Laboratory data

- CaMg(CO3)2 (dolomite): unit cell (measured) a = 4.813 Å, c = 16.022 Å
- NH4PO3 (orthorhombic): unit cell (measured) c = 12.75 Å
- Ti2N (I41/amd, delta', ThSi2 type, composition about 38 at.% N, 298 K): unit cell (measured) a = 4.198 Å, c = 8.591 Å
- CsCaF3 (Pm-3m, cubic perovskite): unit cell (measured) a = 4.524 Å
- Ti0.91Ga0.09 (P63/mmc, cph (αTi)): unit cell (measured) a = 2.927 Å, c = 4.662 Å
- Pb3GeO2(OH)2(SO4)2 (powder, itoite): unit cell (measured) a = 8.47 Å, b = 5.38 Å, c = 6.94 Å
- ZnLu2S4 (olivine type, along a): unit cell (measured) a = 13.218 Å
- BaYb2Se4 (CaFe2O4 type): unit cell (measured) a = 12.59 Å, b = 14.87 Å, c = 4.13 Å
- H3PaO(SeO4)3: unit cell (measured) a = 9.743 Å, c = 5.679 Å
- C (diamond, experimental reference value): unit cell (measured) a = 3.57 Å
- La2CoB2 (trigonal, 298 K): unit cell (measured) a = 5.48 Å, c = 25.31 Å
- Ru (P63/mmc, hcp): unit cell (measured) a = 2.704 Å, c = 4.281 Å
- KSiNb10O19 (P63): unit cell (measured) a = 7.792 Å, c = 14.43 Å
- La2CuO4 (I4/mmm, tetragonal, 1073 K): unit cell (measured) a = 3.833 Å, c = 13.313 Å
- B50N2 (P42/nnm, α-tetragonal boron type): unit cell (measured) a = 8.646 Å, c = 5.127 Å
- Se5S3 (alpha-selenium type, monoclinic, approximate composition, prepared from S:Se = 1:1): unit cell (measured) a = 8.787 Å, b = 9.129 Å, c = 11.389 Å